When Fe0.785Mn0.215 (polycrystal, γ, antiferromagnetic phase, unresolved splitting, for Fe, 298 K) is measured, the hyperfine field is 2.7 T.
When Ca2Fe2O5 (octahedral B site, for Fe) is measured, the hyperfine field is 55.5 T.
Researchers measured Fe65Al30B5 (Fm-3m, D0_3, mean of distribution, no external field, for Fe) and found that its hyperfine field is 19.8 T.
Researchers measured Li0.5Cr1.25Fe1.25O4 (ceramic, spinel, octahedral B site, for Fe, 77 K) and found that its hyperfine field is 50.3 T.